composition & method & Debye temperature [K] \\
\hline
Ag (Fm-3m, fcc, from specific heat between θ/2 and θ, calorimetric) & experiment & 220 \\
NaBr & experiment & 238 \\
K (cubic, elastic, 0 K) & experiment & 90.52 \\
H2 (solid) & experiment & 110 \\
Li (Im-3m, bcc) & experiment & 370 \\
Ru (hexagonal) & experiment & 415 \\
Zr (low-temperature limit, calorimetric) & experiment & 291 \\
CsBr (cubic) & experiment & 148 \\
W (approximate value) & experiment & 310 \\
KI (from elastic constants extrapolated to 0 K, elastic, 0 K) & experiment & 131 \\
Y (α, at 0 K, elastic) & experiment & 258 \\
CaAl2Si2 (P-3m1, CaAl2Si2 type, calorimetric) & experiment & 390 \\